Reported measurements

| formula | hyperfine field [T], measured |
|---|---|
| Sm3Fe5O12 (garnet, tetrahedral d site, for Fe, 295 K) | 41 |
| Fe3O4 (magnetite, lower-field sextet of two, natural partially oxidized sample, for Fe, 298 K) | 46 |
| Fe3C (powder, ball-milled nanocrystalline multiphase powder, for Fe) | 20 |
| Fe3O4 (Fd-3m, magnetite, first of two components, for Fe, 295 K) | 49 |
| NiFe2O4 (polycrystal, approximate, broad lines, sites not resolved, for Fe, 298 K) | 51 |
| Fe2O3 (hematite, hematite component in soil, for Fe, 298 K) | 51 |
| Li0.39Zn0.2Ni0.02Fe2.39O4 (Fd-3m, spinel, octahedral B site, for Fe) | 41 |
| Y2Co14B (4e site, for Co, 4.2 K) | 11 |
| ErMn2H4.6 (approximate; no magnetic order, slow paramagnetic relaxation, for Er, 1.5 K) | 500 |
| La2Co14B (8j2 site, for Co, in the basal plane, 4.2 K) | 13 |
| Fe2O3 (R-3c, powder, hematite, bulk-particle sextet, calcined natural limonite, for Fe, 298 K) | 51 |
| GdFe9V3 (I4/mmm, ThMn12 type, average over Fe sites, for Fe, 4.2 K) | 19 |
| Fe3O4 (magnetite, tetrahedral A site, in sea-water outer corrosion layer, for Fe, 295 K) | 48 |
| Fe0.824Mn0.176 (hcp, extrapolated to 0 K, cold rolled, for Fe, 0 K) | 1.6 |
| SrRuO3 (perovskite, for Ru, 4.2 K) | 35 |
| Fe3P (powder, tetragonal, subspectrum SS4, ball-milled nanocrystalline multiphase powder, for Fe) | 28 |
| Nd2Fe11.96Si2.04B (16k1 site, for Fe, 85 K) | 24 |
| Fe2.75Cr0.25Al0.5Si0.5 (Fe with 2 Fe nearest neighbours, for Fe, 298 K) | 8.3 |
| Ir0.01Fe0.99 (dilute 189Os impurity in iron matrix, field negative, for Os) | 112 |
| Fe3O4 (powder, magnetite, B (octahedral) site; slightly oxidized, about Fe2.94O4, for Fe, 298 K) | 46 |
| Ce3Co11B4 (2c site, for Co, 1.4 K) | 5.9 |
| Fe2SiO4 (Pnma, fayalite, low temperature, larger-field of two Fe sites (M1, M2), for Fe) | 32 |
| Fe47Pd53 (Fm-3m, film, disordered fcc, disordered fcc component of partially ordered film, approximate average of distribution, for Fe) | 35 |
| EuFe4P12 (Im-3, filled skutterudite, low-temperature saturation value, for Eu) | 67 |